- RbNiBr3 (P63/mmc): Curie-Weiss temperature (measured) -156 K
- Mn0.00343Cu0.99657 (slow-cooled solid solution): Curie-Weiss temperature (measured) 2 K